As measured, Ge (diamond structure, along [100], 298 K) is found to have a Poisson's ratio of 0.26. Al2O3 (ceramic, hot-pressed, typical value) was studied experimentally, and its Poisson's ratio equals 0.27.